composition, source, refractive index
"SiO2 (at 193.583 nm, α-quartz, along c, 291 K)", experimental, 1.6734
"NH4H2AsO4 (at 486.1 nm, in the basal plane)", experimental, 1.586